With a band gap of 3.45 eV, Li2In2GeS6 is a wide-gap material.

Cu3AsS3 is a semiconductor with a band gap of about 1.0 eV.